Reported measurements

By experiment, one obtains for Mo2C (given as specific gravity) a density of 8.9 g/cm³. By experiment, one obtains for Cu2ZnSnSe4 (tetragonal, grown by Bridgman method) a density of 5.671 g/cm³. Measurements on Np (Pnma, α, 298 K) yield a density of 20.25 g/cm³. By experiment, one obtains for Hg (solid, solid, below melting point) a density of 14.2 g/cm³. Measurements on CsI (Pm-3m, CsCl structure) yield a density of 4.525 g/cm³. By experiment, one obtains for MoO2 (monoclinic (distorted rutile)) a density of 6.5 g/cm³. Measurements on KAgO (I-4, tetragonal, X-ray density) yield a density of 4.04 g/cm³. By experiment, one obtains for Pd40Cu30Ni10P20 (amorphous, structurally relaxed mold-cast rod) a density of 9.28 g/cm³.